Table 9. Forbidden gap of some solids
Material	Eg (eV)
Fe₃Sc₂Si₅	0
Sc₅Si₃	0